Sr(Sn2F5)2 (against alpha-Sn, for Sn, 80 K) by measurement -> isomer shift 1.3 mm/s
CaZrTi0.4Nb0.8Fe0.8O7 (polycrystal, zirconolite, relative to metallic iron at 298 K, five-coordinate Fe3+ site, for Fe, 298 K) by measurement -> isomer shift 0.26 mm/s
ZnFeF5(H2O)2 (Fe3+ site, relative to metallic iron at RT, for Fe, 77 K) by measurement -> isomer shift 0.53 mm/s
NpO2 (237Np, against Am metal source, for Np, 78 K) by measurement -> isomer shift 7.5 mm/s